Values from experiment

[experimental] BaCl2 (Pnma, α, PbCl2 type, 298 K): standard entropy = 123.8 J/(mol K)
[experimental] Pt (298 K): standard entropy = 41.9 J/(mol K)